ZnO (piezoelectrically active mode, 300 K) | measured | longitudinal speed of sound 6.4 km/s
Er0.8Pr0.2Ba2Cu3O6.9 (ceramic, 123, corrected for porosity, at 10 MHz, 80 K) | measured | longitudinal speed of sound 4.66 km/s
Ba2DyAlO5 (ceramic) | measured | longitudinal speed of sound 4.528 km/s
Si (along [100]) | measured | longitudinal speed of sound 8.6 km/s
B4C (ceramic) | measured | longitudinal speed of sound 13.7 km/s
SrMoO4 (Hill average from single-crystal elastic constants) | measured | longitudinal speed of sound 5.079 km/s
CsAl(SO4)2(H2O)12 (cubic, Hill average of single-crystal constants, 298 K) | measured | longitudinal speed of sound 3.973 km/s
BaMnF4 (orthorhombic, along c, 298 K) | measured | longitudinal speed of sound 4.95 km/s
NaBr (along [110], 293 K) | measured | longitudinal speed of sound 3.26 km/s
Y | measured | longitudinal speed of sound 4.3 km/s
Ag (cubic, 0 K) | measured | longitudinal speed of sound 3.77 km/s
Dy (298 K) | measured | longitudinal speed of sound 2.96 km/s
NH4Br (solid, along [111], 293 K) | measured | longitudinal speed of sound 3.3 km/s
Tl3AsS4 (along [001]) | measured | longitudinal speed of sound 2.5 km/s
ZnS (β, along [110]) | measured | longitudinal speed of sound 5.51 km/s
CaMgSi2O6 (diopside (pyroxene)) | measured | longitudinal speed of sound 7.84 km/s
LiNbO3 (trigonal 3m, 36° Y cut, piezoelectrically stiffened, along 36° rotated Y) | measured | longitudinal speed of sound 7.36 km/s
NaCl (cubic, along [110], 298 K) | measured | longitudinal speed of sound 4.5 km/s
Mg1.6Fe0.4Si2O6 (orthopyroxene) | measured | longitudinal speed of sound 7.8 km/s
InAs (along [110], 293 K) | measured | longitudinal speed of sound 4.29 km/s
Na2CoGeO4 (along b) | measured | longitudinal speed of sound 5.26 km/s
KNiF3 (Pm-3m, cubic perovskite, isotropic Hill average of measured single-crystal elastic constants, 298 K) | measured | longitudinal speed of sound 6.049 km/s
Fe0.92O (Fm-3m, rock salt, Hill average of single-crystal constants, 298 K) | measured | longitudinal speed of sound 6.538 km/s
Th | measured | longitudinal speed of sound 2.95 km/s
Pb5(SiO4)(VO4)2 (hexagonal, Hill average from measured single-crystal stiffnesses, 298 K) | measured | longitudinal speed of sound 3.367 km/s
Mg1.89Si0.97H0.33O4 (Fd-3m, hydrous ringwoodite (γ), isotropic aggregate average) | measured | longitudinal speed of sound 9.27 km/s
ZnS (F-43m, zincblende, along [110]) | measured | longitudinal speed of sound 5.59 km/s
SrCl2 (Fm-3m, fluorite, isotropic Hill average from single-crystal elastic constants, 300 K) | measured | longitudinal speed of sound 4.152 km/s
Ag (298 K) | measured | longitudinal speed of sound 3.636 km/s
CaCO3 (calcite, isotropic polycrystal average) | measured | longitudinal speed of sound 6.64 km/s
NaAlSi2O6 (C2/c, jadeite, Voigt-Reuss-Hill average, 298 K) | measured | longitudinal speed of sound 9.01 km/s
Na0.84Ca0.16Al1.16Si2.84O8 (plagioclase, along [110]) | measured | longitudinal speed of sound 6.81 km/s